Reported measurements

## Ru (hexagonal)
Lab-measured results
superconducting temperature: 0.49 K